Task: give the experimental result for Bi2Sr2Ca2Cu3O10 (Bi2223, in a mixture with Bi2212).
Answer: superconducting temperature 110 K

Task: give the experimental result for Bi2Sr2CuO6 (nominal oxygen content, optimum Tc).
Answer: superconducting temperature 10 K

Task: give the experimental result for Tl0.5Pb0.5Sr2Ca2Cu3O9 (polycrystal, somewhat broad transition).
Answer: superconducting temperature 120 K

Task: give the experimental result for Pb.
Answer: superconducting temperature 7.22 K

Q: What superconducting temperature has been measured for YBa2Cu3O6.65 (powder)?
A: 61 K.

Task: give the experimental result for Mo0.8Rh0.2.
Answer: superconducting temperature 8.2 K

Task: give the experimental result for NbC.
Answer: superconducting temperature 12 K

Q: What superconducting temperature has been measured for La1.89Na0.11CuO4 (transition midpoint; nominal O4)?
A: 16 K.

Task: give the experimental result for ErRh4B4 (upper transition; reentrant, superconductivity lost at 0.9 K).
Answer: superconducting temperature 8.9 K

Q: What superconducting temperature has been measured for Ta34Nb33Hf8Zr14Ti11 (zero magnetic field)?
A: 7.3 K.

Q: What superconducting temperature has been measured for YBa2Cu3O7 (oxygen content given as 7-x)?
A: 90 K.

Task: give the experimental result for NdO0.5F0.5BiS2 (approximate value, nominal composition).
Answer: superconducting temperature 5 K

Q: What superconducting temperature has been measured for B4Ru4Y (LuRu4B4 type)?
A: 1.4 K.

Task: give the experimental result for Bi2Sr2CaCu2O8 (onset).
Answer: superconducting temperature 95 K

Q: What superconducting temperature has been measured for YBa2Cu3O7 (powder, onset, offset at 81 K)?
A: 90 K.

Task: give the experimental result for YBa2Cu3O6.7 (p-type).
Answer: superconducting temperature 60 K

Task: give the experimental result for YBa2Cu4O8 (ceramic).
Answer: superconducting temperature 80.2 K

Q: What superconducting temperature has been measured for Tl2Ba2CaCu2O8 (powder, 2122, onset of diamagnetism at 100 G; calcined 800 C 20 min; oxygen content not determined)?
A: 108 K.

Q: What superconducting temperature has been measured for C0.972B0.028 (polycrystal, diamond, onset, approximate, 2.8% B-doped)?
A: 4 K.

Q: What superconducting temperature has been measured for SmBa2Cu3O7 (Pmmm, 123, maximum Tc; O7-delta)?
A: 95 K.

Q: What superconducting temperature has been measured for LaRhSi3 (tI10 (BaNiSn3 type))?
A: 2.7 K.

Q: What superconducting temperature has been measured for YBa2Cu3O7 (film, a(b)-axis oriented film on LaSrGaO4(100))?
A: 85 K.

Task: give the experimental result for HgMo6S8 (monoclinic Mo2S3 type, synthesised at high pressure, not Chevrel phase).
Answer: superconducting temperature 6.3 K

Task: give the experimental result for HgBa2Ca2Cu3O8.
Answer: superconducting temperature 135 K